Reported measurements

compound, source, quadrupole splitting [mm/s]
"Li1.31FeS2 (powder, Fe site 3, for Fe)", experimental, 0.37
"Ru(NH3)5(N2)Cl2 (for Ru, 4.2 K)", experimental, 0.24
"CaFe3Si2O8(OH) (ilvaite, Fe(II) on B site, for Fe, 190 K)", experimental, 2.23
"Fe2F5(H2O)7 (Fe3+ in FeF5(OH2) octahedra, for Fe, 76 K)", experimental, 0.643
NH4SnF3 (for Sn), experimental, 1.88
"LaFe12B6 (18h site, read from figure, for Fe, 298 K)", experimental, 0.36
"Mg0.9Fe0.1Al3BSiO9 (grandidierite, Fe3+, for Fe, 298 K)", experimental, 1.2
"KAl3Si3O10(OH)2 (muscovite, Fe3+ impurity, cis octahedral site, for Fe, 298 K)", experimental, 0.74
"Gd2Fe14B (8j2 site, for Fe, 298 K)", experimental, 0.58
"AuBr3 (for Au, 4.2 K)", experimental, 1.8
"NpPd2Ge2 (I4/mmm, powder, ThCr2Si2 type, magnetically ordered state, printed with negative sign, for Np)", experimental, 7.85
"FeCl2 (product of thermal decomposition of pyridine complex, for Fe, 290 K)", experimental, 0.75
"Be3Al2Si6O18 (P6/mcc, powder, beryl (emerald), dilute Fe2+ impurity at Al site, natural Bahia emerald, for Fe, 77 K)", experimental, 2.83
"Fe0.919C0.081 (austenite (fcc), 1.86 mass% C, for Fe)", experimental, 0.63
"Zr0.35Cu0.575Fe0.075 (amorphous, for Fe)", experimental, 0.375
"Ti0.915Fe0.085 (powder, β, for Fe, 1173 K)", experimental, 0.22
"Sr0.7Nd0.3Fe9.7Co0.3O19 (P63/mmc, powder, magnetoplumbite, 4f2 site, nominal Fe-deficient composition, for Fe, 298 K)", experimental, 0.22
"Na2SnS3 (beta, for Sn, 77 K)", experimental, 1.13
"Fe3(PO4)2(H2O)8 (at low temperature, for Fe)", experimental, 3
"CaLaBa(Cu0.99Fe0.01)3O7 (P4/mmm, polycrystal, tetragonal, species E', new after aging 12 years, for Fe, 298 K)", experimental, 0.3
"Cu3(Fe(CN)6)2 (for Fe, 300 K)", experimental, 0.4
"Fe2O3 (Ia-3, powder, β, bixbyite, for Fe, 298 K)", experimental, 0.73
"CaLaBaCu2.85Fe0.15O7 (P4/mmm, doublet A, Fe at Cu(1) chain site, fourfold oxygen coordination, for Fe, 298 K)", experimental, 1.7
"FeS2 (Pa-3, powder, pyrite, admixture in PbS powder, for Fe)", experimental, 0.63